Measured properties

Experiments find that TiB2 (hexagonal) has a Young's modulus of 514 GPa.

Experiment gives Dy3NbO7 a Young's modulus of 235 GPa.

Experiments find that K (Im-3m, bcc) has a Young's modulus of 3.4 GPa.

Experiments find that Ta (Im-3m, bcc) has a Young's modulus of 187 GPa.

Experiment gives Zn a Young's modulus of 96 GPa.

Experiments find that Y2O3 has a Young's modulus of 159 GPa.

Experiments find that MgAl2O4 (Fd-3m, ceramic, spinel, optical grade, 293 K) has a Young's modulus of 260 GPa.

Experiment gives LiH (polycrystal, 7Li isotope, Voigt average of single-crystal constants, 298 K) a Young's modulus of 79.3 GPa.

Experiments find that Al2O3 (polycrystal, tensile modulus of commercial fibre, >99% Al2O3) has a Young's modulus of 380 GPa.

Experiments find that SiO2 (amorphous, glass) has a Young's modulus of 73 GPa.

Experiments find that V (bcc) has a Young's modulus of 127 GPa.

Experiments find that TiN (film, fcc, 298 K) has a Young's modulus of 293 GPa.